Laboratory data

According to lab measurements, UAsS (298.15 K) has a heat capacity of 80.9 J/(mol K). In the laboratory, Be shows a heat capacity of 16.93 J/(mol K). According to lab measurements, Be3N2 (298 K) has a heat capacity of 64.6 J/(mol K). In the laboratory, Cd (pure, mean over range, 291 to 372 K) shows a heat capacity of 25.8 J/(mol K). According to lab measurements, Sm2O3 has a heat capacity of 116 J/(mol K). In the laboratory, Al shows a heat capacity of 23.96 J/(mol K). According to lab measurements, La2(SO4)3(H2O)9 (P63/m, hexagonal, 298 K) has a heat capacity of 636 J/(mol K). In the laboratory, KReO4 (298 K) shows a heat capacity of 122.55 J/(mol K).